{"formula": "HoCoSi2 (Cmcm, CeNiSi2 type, for Ho, 4.2 K)", "source": "lab-measured", "ordered moment [μB]": 6.72}